Values from experiment

Na4Al3Si3O12Cl (sodalite, for Na, 853 to 948 K) | measured | diffusion prefactor D0 6.6 cm²/s
Al (for Mg, 667 to 928 K) | measured | diffusion prefactor D0 1.2 cm²/s
Ni0.81Fe0.19 (for Fe, 1223 to 1523 K) | measured | diffusion prefactor D0 0.004 cm²/s
Pt (for Au) | measured | diffusion prefactor D0 0.13 cm²/s
Fe (Fm-3m, γ, fcc, for Pt) | measured | diffusion prefactor D0 2.7 cm²/s
CoCr2O4 (for Co, 1273 to 1673 K) | measured | diffusion prefactor D0 80 cm²/s
Fe0.977Ti0.023 (for Fe, 1273 to 1673 K) | measured | diffusion prefactor D0 0.56 cm²/s
Ni (low-temperature regime, from jump frequencies in dilute Ni alloys, for T, 125 to 160 K) | measured | diffusion prefactor D0 0.0017 cm²/s
TiO2 (for Ti, 1470 to 1783 K) | measured | diffusion prefactor D0 0.0024 cm²/s
PbSe (for Pb, 773 to 1073 K) | measured | diffusion prefactor D0 5e-06 cm²/s
Cd (P63/mmc, hcp, for Cd, in the basal plane) | measured | diffusion prefactor D0 0.1 cm²/s
Pu (δ, chemical diffusion, 3-7.9 at% Ga, for Ga, 623 to 790 K) | measured | diffusion prefactor D0 1.3 cm²/s
Ti (polycrystal, beta, low-energy term of two-exponential fit, for Nb, 1273 to 1873 K) | measured | diffusion prefactor D0 0.005 cm²/s
Si (for B) | measured | diffusion prefactor D0 2.4 cm²/s
Ag (for Au, 903 to 1283 K) | measured | diffusion prefactor D0 0.85 cm²/s
Pb (polycrystal, lattice diffusion, for Pb) | measured | diffusion prefactor D0 1.2 cm²/s
Ti (polycrystal, for Nb, 1223 to 1784 K) | measured | diffusion prefactor D0 0.00029 cm²/s
Zr (P63/mmc, alpha, for O) | measured | diffusion prefactor D0 3.6 cm²/s
InSb (for Cd, 633 to 773 K) | measured | diffusion prefactor D0 0.00013 cm²/s
Ag0.9868Pb0.0132 (polycrystal, for Pb, 973 to 1073 K) | measured | diffusion prefactor D0 0.46 cm²/s
Th (Im-3m, β, bcc, for N, 1723 to 1973 K) | measured | diffusion prefactor D0 0.0032 cm²/s
La (polycrystal, γ, for La, 1151 to 1183 K) | measured | diffusion prefactor D0 0.11 cm²/s
Ag0.864Cd0.136 (for Ag, 773 to 1173 K) | measured | diffusion prefactor D0 0.23 cm²/s
Cr0.27Fe0.73 (for Fe, 1313 to 1673 K) | measured | diffusion prefactor D0 0.2 cm²/s